As measured, Ag (at 633 nm) is found to have a refractive index of 0.065.

As measured, LiTaO3 (at 800 nm, along c, 293 K) is found to have a refractive index of 2.1579.

As measured, Rh(NH3)3(NO2)3 (second of two listed entries, least principal value) is found to have a refractive index of 1.722.

As measured, SiO2 (at 589 nm, quartz, 293 K) is found to have a refractive index of 1.5442.

KNd(SO4)2(H2O)2 (at 589 nm, middle principal value) was studied experimentally, and its refractive index equals 1.556.

As measured, K2Co(SO4)2(H2O)6 (at 670 nm, monoclinic, greatest principal value) is found to have a refractive index of 1.4973.

CuAl6(PO4)4(OH)8(H2O)4 (at 589 nm, turquoise, least principal value) was studied experimentally, and its refractive index equals 1.612.

As measured, Ca5(PO4)3F (P63/m, at 589 nm, fluorapatite, in the basal plane) is found to have a refractive index of 1.6335.